Values from experiment

compound & method & density [g/cm³] \\
\hline
Ag (Fm-3m, fcc, annealed, 293 K) & experiment & 10 \\
Cd (hexagonal, 293 K) & experiment & 8.6 \\